Values from experiment

Pb(Mg0.2333Nb0.4667Ti0.3)O3 (pseudo-tetragonal (4mm), poled along [001]) was studied experimentally, and its piezoelectric coefficient e15 equals 14 C/m².
As measured, BaTiO3 (ceramic, poled, transversely isotropic) is found to have a piezoelectric coefficient e15 of 11 C/m².
As measured, Li2B4O7 (298 K) is found to have a piezoelectric coefficient e15 of 0.39 C/m².
As measured, PbTiO3 (ceramic, tetragonal, poled ceramic with small amounts of dopants) is found to have a piezoelectric coefficient e15 of 3 C/m².
As measured, Pb(Zr0.52Ti0.48)O3 (ceramic, poled, derived from measured d and compliances, 298 K) is found to have a piezoelectric coefficient e15 of 10 C/m².